Experimental results

## NiAl (β, for In, 1273 to 1673 K)
Experimental results
activation energy of diffusion: 2.515 eV

## Si (intrinsic, positive vacancy term, for B)
Experimental results
activation energy of diffusion: 3.46 eV

## SiC (with D0 = 8.0 cm2/s, for Al)
Experimental results
activation energy of diffusion: 6.1 eV

## Si (for Ge)
Experimental results
activation energy of diffusion: 4.65 eV

## Au (approximate value, for Au)
Experimental results
activation energy of diffusion: 1.9 eV

## Tl (Im-3m, bcc, for Ag)
Experimental results
activation energy of diffusion: 0.518 eV

## Fe (Im-3m, bcc, lattice diffusion, trap-free, for H, 233 to 353 K)
Experimental results
activation energy of diffusion: 0.05897 eV

## Fe (dilute, for Si, 1184 to 1665 K)
Experimental results
activation energy of diffusion: 2.5164 eV

## CuInSe2 (I-42d, chalcopyrite, reported as experimental migration energy, for Cu)
Experimental results
activation energy of diffusion: 1.05 eV

## PbS (for Cu)
Experimental results
activation energy of diffusion: 0.3092 eV

## Nb (for O, 313 to 423 K)
Experimental results
activation energy of diffusion: 1.17 eV

## Pb (fcc, self-diffusion, for Pb)
Experimental results
activation energy of diffusion: 1.1245 eV